Reported measurements

CoP3 (298 K) by measurement -> standard entropy 98.4 J/(mol K)
S (monoclinic (β), 298.15 K) by measurement -> standard entropy 33.028 J/(mol K)
CrO3 (298 K) by measurement -> standard entropy 73 J/(mol K)
MgCl2(H2O)1 (298 K) by measurement -> standard entropy 137.2 J/(mol K)
Na2SiO3 (orthorhombic, 298 K) by measurement -> standard entropy 114 J/(mol K)
SiC (β, cubic, 298 K) by measurement -> standard entropy 16.61 J/(mol K)
Fe0.947O (wüstite, 298 K) by measurement -> standard entropy 57.5 J/(mol K)
Au (298.15 K) by measurement -> standard entropy 47.4 J/(mol K)
Ti3O5 (α, 298 K) by measurement -> standard entropy 129.43 J/(mol K)
PbF2 (298.15 K) by measurement -> standard entropy 113 J/(mol K)
Pd (Fm-3m, fcc, 298.15 K) by measurement -> standard entropy 37.57 J/(mol K)
Hg2Br2 (298 K) by measurement -> standard entropy 217.6 J/(mol K)